[lab-measured] MgSiO3 (at 589 nm, enstatite (orthorhombic), single value for anisotropic crystal): refractive index = 1.65
[lab-measured] CaF2 (infrared window material, rounded): refractive index = 1.4
[lab-measured] LiI (cubic): refractive index = 1.96
[lab-measured] ZrSi2 (film, at 619.9 nm, polycrystalline film): refractive index = 3.66
[lab-measured] BaSi2O4(OH)2(H2O)2 (P21/c, at 589 nm, krauskopfite, middle principal value): refractive index = 1.587
[lab-measured] Pb(UO2)4(PO4)2(OH)4(H2O)7 (at 589 nm, renardite, greatest principal value): refractive index = 1.739
[lab-measured] P (amorphous, at 589 nm): refractive index = 3
[lab-measured] NaBH4 (Fm-3m, face-centred cubic): refractive index = 1.547
[lab-measured] Al2O3 (at 589 nm, sapphire, synthetic, least principal value): refractive index = 1.76
[lab-measured] Pt(NH3)2(SCN)2 (isomer with NH3 trans to SCN, greatest principal value): refractive index = 1.828
[lab-measured] LiF (at 9180 nm): refractive index = 1.155
[lab-measured] NH4H2PO4 (at 700 nm, relative to vacuum, in the basal plane, 298 K): refractive index = 1.5195
[lab-measured] Fe3O4 (Fd-3m, at 589 nm, magnetite, spinel type): refractive index = 2.42
[lab-measured] Al(UO2)2(PO4)2(OH)(H2O)8 (at 589 nm, threadgoldite, least principal value): refractive index = 1.573
[lab-measured] BN (at 589 nm, hexagonal graphite-like, in the basal plane): refractive index = 2.08
[lab-measured] CaSi6Al2O16(H2O)7 (at 589 nm, stilbite, greatest principal value): refractive index = 1.5
[lab-measured] Sb2O4 (Pna21, at 589 nm, greatest principal value): refractive index = 2.04
[lab-measured] Tb(BrO3)3(H2O)9 (at 589 nm, least principal value): refractive index = 1.552
[lab-measured] UO4(H2O)4 (at 589 nm, studtite, middle principal value): refractive index = 1.555
[lab-measured] Ca2MgSi2O7 (at 589 nm, akermanite, single listed index): refractive index = 1.633
[lab-measured] HFe(SO4)2(H2O)4 (at 589 nm, rhomboclase, middle principal value): refractive index = 1.553
[lab-measured] CoSi2 (Fm-3m, film, at 1240 nm, fluorite, epitaxial MBE film): refractive index = 1.316
[lab-measured] Mg3Si4O10(OH)2 (powder, talc, pigment): refractive index = 1.57
[lab-measured] Rb2SeO4 (at 434 nm, orthorhombic, greatest principal value): refractive index = 1.5715
[lab-measured] Cs2Mg(SO4)2(H2O)6 (at 656 nm, middle principal value): refractive index = 1.4834
[lab-measured] SiO2 (at 589 nm, quartz, trigonal (called β in source), least principal value): refractive index = 1.54
[lab-measured] AsS (at 671 nm, realgar, lithium light, middle principal value): refractive index = 2.59
[lab-measured] TlBr0.42I0.58 (KRS-5, mid-infrared): refractive index = 2.35
[lab-measured] Pb0.503Si0.497O1.497 (amorphous, at 632.8 nm, quenched PbO-SiO2 glass): refractive index = 1.911
[lab-measured] Na2SO4 (at 589 nm, thenardite, greatest principal value): refractive index = 1.483
[lab-measured] SrSO4 (Pnma, at 589 nm, celestite, greatest principal value): refractive index = 1.633
[lab-measured] (NH4)6MnMo9O32(H2O)8 (in the basal plane): refractive index = 1.757